Values from experiment

compound, source, unit cell
"CuInSe2 (I-42d, chalcopyrite)", measured, "a = 5.77 Å, c = 11.54 Å"
"Rb2NaTlF6 (Fm-3m, cubic elpasolite)", measured, a = 8.793 Å
Mn3O4 (tetragonal), measured, "a = 5.75 Å, c = 9.42 Å"
"Rh2O3 (Rh2O3(III), orthorhombic corundum-related)", measured, "a = 5.146 Å, b = 5.44 Å, c = 14.71 Å"
"TbN (Fm-3m, NaCl type)", measured, a = 4.933 Å
Nb2C (orthorhombic), measured, "b = 3.095 Å, c = 4.975 Å"
"Pb0.965La0.025Ti0.965Mn0.01O2.9525 (ceramic, tetragonal perovskite)", measured, "a = 3.907 Å, c = 4.119 Å"
"URe2 (low-temperature orthorhombic, oC24)", measured, "a = 5.6 Å, b = 9.18 Å, c = 8.46 Å"